compound	activation energy of diffusion (measured) [kJ/mol]
Fe2O3 (R-3c, α-alumina structure, for O)	326
KCl (for Cu, 620 to 920 K)	118